Reported measurements

Experiments find that KNO3 (III, to IV, 297.1 K) has a transition pressure of 0.295 GPa.